Task: give the experimental result for VC.
Answer: linear thermal expansion coefficient 6.5 10⁻⁶/K

Task: give the experimental result for YAlO3 (orthorhombic distorted perovskite, along b).
Answer: linear thermal expansion coefficient 4.3 10⁻⁶/K

Task: give the experimental result for GaSb (F-43m, zincblende, 300 K).
Answer: linear thermal expansion coefficient 6.2 10⁻⁶/K

Q: What linear thermal expansion coefficient has been measured for Pt (500 K)?
A: 9.6 10⁻⁶/K.

Q: What linear thermal expansion coefficient has been measured for Nb (instantaneous, 1273 K)?
A: 8.52 10⁻⁶/K.

Task: give the experimental result for Nd (P63/mmc, hcp, in the basal plane).
Answer: linear thermal expansion coefficient 6.5 10⁻⁶/K

Task: give the experimental result for ZnSe (polycrystal, 303 to 723 K).
Answer: linear thermal expansion coefficient 8.2 10⁻⁶/K

Q: What linear thermal expansion coefficient has been measured for Bi (93 to 288 K)?
A: 12.98 10⁻⁶/K.